Laboratory data

formula & method & optical gap [eV] \\
\hline
Ge2Sb2Te5 (amorphous, film, approximate, from dispersion fit, ellipsometry and optical absorption) & experiment & 0.7 \\
CrO3 (crystalline phase) & experiment & 2.0 \\
ZnO (bulk) & experiment & 3.3 \\
SnO2 (tetragonal, along c, 298 K) & experiment & 3.9 \\
InAs (F-43m, zincblende, 300 K) & experiment & 0.3 \\
Bi2GeO5 (powder, orthorhombic, from absorption edge near 370 nm, nanosheet microflowers, UV-vis diffuse reflectance) & experiment & 3.4 \\
BaSnO3 (Pm-3m, cubic perovskite, indirect, approximate) & experiment & 3.0 \\
ZnO (film, direct, Al-doped (about 2% Al2O3), sputtered in pure Ar, Tauc plot) & experiment & 3.2 \\